As measured, Cr0.972Fe0.028 (along [100], 293 K) is found to have a longitudinal speed of sound of 7 km/s.
As measured, RbI (Fm-3m, polycrystal, B1) is found to have a longitudinal speed of sound of 2.2 km/s.
As measured, Tl3VS4 (cubic, along [110], 298 K) is found to have a longitudinal speed of sound of 2.5 km/s.
As measured, MnSi (along [111], 6.5 K) is found to have a longitudinal speed of sound of 7.5 km/s.
Al (cubic, 0 K) was studied experimentally, and its longitudinal speed of sound equals 6.6 km/s.
As measured, Cu3SbSe4 (298 K) is found to have a longitudinal speed of sound of 3 km/s.
As measured, CsBr (Pm-3m, CsCl type, Hill average of single-crystal constants, 298 K) is found to have a longitudinal speed of sound of 2.5 km/s.
As measured, MgAl5.2O8.8 (Fd-3m, polycrystal, spinel, Hill average from single-crystal data) is found to have a longitudinal speed of sound of 9.9 km/s.